Li0.6Zn0.4Fe1.4Ti0.6O4 (ceramic, before annealing) was studied experimentally, and its saturation magnetisation equals 0.163 T. Ni49.2Mn29.6Ga21.9 (NM martensite) was studied experimentally, and its saturation magnetisation equals 0.56 T. As measured, Y1.29Ca0.75Sm0.4Lu0.56Fe4.25Ge0.75O12 (film, garnet, 0.63 um LPE film on Gd3Ga5O12, nominal rare-earth content from melt) is found to have a saturation magnetisation of 0.0434 T. As measured, Fe0.717Al0.283 (16 mass% Al) is found to have a saturation magnetisation of 0.8 T. Co (0 K) was studied experimentally, and its saturation magnetisation equals 1.816 T. Fe0.58Ge0.42 (amorphous, film, extrapolated to 0 K, 0 K) was studied experimentally, and its saturation magnetisation equals 0.716 T. As measured, Fe (commercial ingot iron, 99.95 wt% Fe, saturation flux density) is found to have a saturation magnetisation of 2.14 T. As measured, Mg0.9Mn0.1Fe2O4 (spinel) is found to have a saturation magnetisation of 0.25 T. As measured, BaFe12O19 (P63/mmc, magnetoplumbite, 298 K) is found to have a saturation magnetisation of 0.47 T. Y3Ga1.1In0.48Fe3.42O12 (Ia-3d, garnet, 293 K) was studied experimentally, and its saturation magnetisation equals 0.042 T. CrCl3 was studied experimentally, and its saturation magnetisation equals 0.388 T. As measured, Fe (extrapolated to 0 K, 0 K) is found to have a saturation magnetisation of 2.18 T. As measured, NiFe2O4 (trevorite) is found to have a saturation magnetisation of 0.339 T. As measured, Zn0.9Co0.05Li0.1O (film, 298 K) is found to have a saturation magnetisation of 0.0119 T. As measured, MgFe2O4 (298 K) is found to have a saturation magnetisation of 0.18 T. Ba3Co1.5Fe24.5O41 (Z-type hexagonal ferrite, 431 K) was studied experimentally, and its saturation magnetisation equals 0.276 T. As measured, MnSb (P63/mmc, NiAs type) is found to have a saturation magnetisation of 0.968 T. Fe (saturation induction, commercial 99.95% purity) was studied experimentally, and its saturation magnetisation equals 2.2 T. Ni50Fe50 (fcc) was studied experimentally, and its saturation magnetisation equals 1.6 T. Y3Fe5O12 (Ia-3d, garnet, 300 K) was studied experimentally, and its saturation magnetisation equals 0.175 T. As measured, CrCl3 is found to have a saturation magnetisation of 0.387 T. Fe0.22Ni0.78 (78.5% Ni permalloy, taken as weight percent) was studied experimentally, and its saturation magnetisation equals 1 T. As measured, MnBi is found to have a saturation magnetisation of 0.88 T. CoPt (P4/mmm, L1_0) was studied experimentally, and its saturation magnetisation equals 1.01 T. BaNiFe17O27 (W-type hexaferrite, 300 K) was studied experimentally, and its saturation magnetisation equals 0.346 T. As measured, Fe3Si is found to have a saturation magnetisation of 1.24 T. Y3Fe5O12 (ceramic, garnet, commercial ceramic, slight porosity, rated value, 298 K) was studied experimentally, and its saturation magnetisation equals 0.1791 T. As measured, Fe (ingot iron, 99+% purity) is found to have a saturation magnetisation of 2.16 T. CeCo3.5Cu1.5 (approximate, 293 K) was studied experimentally, and its saturation magnetisation equals 0.35 T. Ni (Fm-3m, fcc, 0 K) was studied experimentally, and its saturation magnetisation equals 0.66 T. As measured, GdFe2 (Fd-3m, MgCu2 type, 298 K) is found to have a saturation magnetisation of 0.51 T. As measured, Ni is found to have a saturation magnetisation of 0.64 T.